Reported measurements

formula	density (measured) [g/cm³]
LiZnAs (F-43m, zincblende)	4.58
Pb3O4 (P42/mbc, minium, 298 K)	8.926
Pb0.8513Tl0.1487 (77 K)	11.595
MgH2	1.44
RuO2 (293 K)	7.2
Cu12Sb4S13 (tetrahedrite)	4.9
NH4MgPO4(H2O)6 (Pmn21, struvite)	1.711
RbCuZnS2 (tetragonal)	4.34
PbMoO4 (scheelite type)	6.9
Cs2SnTe4 (orthorhombic, calculated from lattice parameters)	5.04
CaSO4(H2O)2 (gypsum, from specific gravity)	2.31
CaBe2YGaSi2O10 (calciogadolinite)	4.07